compound, source, refractive index
"CePO4 (at 589 nm, monazite, natural mineral, least principal value)", experimental, 1.785
"MgF2 (polycrystal, at 1000 nm)", experimental, 1.3778
"RbH2PO4 (at 532 nm, in the basal plane, 293 K)", experimental, 1.51
"BaSi2O5 (at 589 nm, sanbornite, middle principal value)", experimental, 1.612
"LiAlSi2O6 (at 589 nm, spodumene, middle principal value)", experimental, 1.662
"K2Mn2(SO4)3 (P213, at 589 nm, manganolangbeinite)", experimental, 1.572
"FeO(OH) (at 589 nm, lepidocrocite, least principal value)", experimental, 1.94
"NiO (at 671 nm, bunsenite)", experimental, 2.37
In4(Fe(CN)6)3, experimental, 1.576
"ZnS (P63mc, at 589 nm, wurtzite, single listed value)", experimental, 2.35
"NaCl (at 10000 nm, approximate value, near 1000 cm-1, 298 K)", experimental, 1.49
AgCl (mean value over 0.4-20 um), experimental, 2